When LiCa2Mn2Si5O14(OH) (at 589 nm, lithiomarsturite, least principal value) is measured, the refractive index is 1.645.